Measurements on ThO2 (extrinsic, trivalent cation impurities, for O) yield an activation energy of ionic conduction of 0.9 eV.
By experiment, one obtains for Gd2Zr2O7 (Fd-3m, pyrochlore, for O) an activation energy of ionic conduction of 0.8 eV.
Measurements on Ce0.9Sm0.1O1.95 (for O) yield an activation energy of ionic conduction of 0.645 eV.
By experiment, one obtains for La0.9Sr0.1Ga0.8Mg0.2O3 (for O) an activation energy of ionic conduction of 1.13 eV.
Measurements on SrCl2 (Fm-3m, fluorite, high-temperature region, measured up to 780 C, for Cl) yield an activation energy of ionic conduction of 3.2 eV.
Measurements on Bi2W0.95Nb0.05O5.975 (extrinsic, high-temperature region, for O) yield an activation energy of ionic conduction of 0.5 eV.
Measurements on AgI (β, from fit of sigma, along c, 288 to 358 K) yield an activation energy of ionic conduction of 0.61 eV.
By experiment, one obtains for (NH4)1.25Al11O17.125 (P63/mmc, β-alumina, for NH4, in the basal plane) an activation energy of ionic conduction of 0.47 eV.
Measurements on Na11Sn2PS12 (for Na) yield an activation energy of ionic conduction of 0.25 eV.
By experiment, one obtains for KHF2 (for H) an activation energy of ionic conduction of 0.74 eV.
By experiment, one obtains for (ZrO2)0.9(Yb2O3)0.1 (total conductivity in air, for O, 923 to 1093 K) an activation energy of ionic conduction of 1 eV.
Measurements on NaBr (from fit of sigma T, 723 to 973 K) yield an activation energy of ionic conduction of 1.68 eV.
Measurements on LiF (extrinsic (impurity conduction)) yield an activation energy of ionic conduction of 0.45 eV.
By experiment, one obtains for LiBr (polycrystal, low-temperature region, 303 to 573 K) an activation energy of ionic conduction of 0.56 eV.
By experiment, one obtains for CuBr (α, 743 to 761 K) an activation energy of ionic conduction of 0.42 eV.
By experiment, one obtains for AgAl11O17 (for Ag) an activation energy of ionic conduction of 0.18 eV.
Measurements on AgBr (from fit of sigma, 523 to 618 K) yield an activation energy of ionic conduction of 0.89 eV.
Measurements on Ce0.8Sm0.2O1.9 (Fm-3m, ceramic, fluorite, bulk conductivity, high-temperature regime with disordered vacancies, for O, 773 to 1073 K) yield an activation energy of ionic conduction of 0.42 eV.
By experiment, one obtains for Ca0.15Zr0.85O1.85 (Fm-3m, cubic fluorite, approximate, typical value for lime-stabilised zirconia, for O) an activation energy of ionic conduction of 1.3 eV.
Measurements on Na10SnP2S12 (tetragonal, slow-cooled sample with small amounts of impurity phases, for Na) yield an activation energy of ionic conduction of 0.356 eV.
By experiment, one obtains for RbBr an activation energy of ionic conduction of 2.03 eV.
Measurements on PbCl2 (373 to 723 K) yield an activation energy of ionic conduction of 0.48 eV.
Measurements on Zr0.85Ca0.15O1.85 (from fit of sigma, not sigma T; independent of oxygen pressure, for O) yield an activation energy of ionic conduction of 1.26 eV.
Measurements on (ZrO2)0.88(CaO)0.12 (fluorite, dopant percentage taken as mol%, for O) yield an activation energy of ionic conduction of 1.1 eV.